Measured properties

According to lab measurements, Mn (cubic (complex), calorimetric) has a Debye temperature of 410 K.
According to lab measurements, RbI (from low-temperature T^3 heat capacity, calorimetric) has a Debye temperature of 103 K.
According to lab measurements, RbI (chosen to fit specific heat at 100-300 K, calorimetric, 100 to 300 K) has a Debye temperature of 115 K.
According to lab measurements, Al (low-temperature limit, calorimetric) has a Debye temperature of 418 K.
According to lab measurements, Sc (low temperature limit) has a Debye temperature of 360 K.
In the laboratory, Pb (Fm-3m, fcc) shows a Debye temperature of 86 K.
In the laboratory, Mn (low-temperature limit, calorimetric) shows a Debye temperature of 410 K.
According to lab measurements, Ti (from low-temperature specific heat, high-purity sample, calorimetric) has a Debye temperature of 420 K.